Measured properties

composition, source, melting point [°C]
"Mo2Re3 (σ, incongruent, peritectic)", experimental, 2570
TbB2 (hexagonal), experimental, 2100
"Ag0.564Mg0.436 (Pm-3m, B2, solidus)", experimental, 809
Ag2Ba3, experimental, 340
Cr4B (orthorhombic), experimental, 1650
Rb2MnCl4 (reported as congruent), experimental, 466
ZrC, experimental, 3420
Ag8SnSe6 (incongruent), experimental, 735
Pt2Si (congruent), experimental, 1100
CaO, experimental, 2927
H3AsO4(H2O)0.5, experimental, 35
CsF (NaCl type), experimental, 703
Ga, experimental, 30.3
"Ti (Im-3m, bcc)", experimental, 1700
K2O3, experimental, 430
"Mo2B (CuAl2 type, incongruent, peritectic)", experimental, 2270